| compound | formation enthalpy [kcal/mol], experimental |
|---|---|
| ThBr4(H2O)12 (298 K) | -1116 |
| FeMoO4 | -257.1 |
| RbOH(H2O)2 (298 K) | -251.73 |
| Al2SiO5 (kyanite) | -617.4 |
| Ba(OH)2 | -217 |
| Ca2Al4Si8O24(H2O)7 (leonhardite, 298 K) | -3397.5 |
| Li2SiO3 (amorphous, glass, 298 K) | -374 |
| PbS (298 K) | -22.3 |
| Cr2O3 (amorphous) | -243.8 |
| Ca3Si2O7 (rankinite, 298 K) | -941.7 |
| CoCO3 (298 K) | -172.39 |
| SnSe (298 K) | -21.5 |
| TlBr (298 K) | -41.4 |
| SbBr3 | -61 |
| SiO2 (P42/mnm, rutile, 298 K) | -206 |
| Li2CrO4 (298 K) | -331.9 |
| Rb2SiO3 (298 K) | -365.1 |
| EuCl2 (298 K) | -194 |
| CuF2 (298.15 K) | -128.8 |
| Sb2S3 (orange, 298 K) | -36 |
| AgNO3 | -28.74 |
| LaN (298 K) | -72 |
| Pr2O3 | -439.4 |
| DyH2 (from dissociation pressures) | -52.7 |